SrSn(PO₄)₂
Bandgap: 3.76 eV

SrZnSnSe₄
Bandgap: 2.14 eV

Na₈Sn₂(Ge₂S₆)₂
Bandgap: 2.06 eV

Cs₂ZnSn₃Se₈
Bandgap: 2.12 eV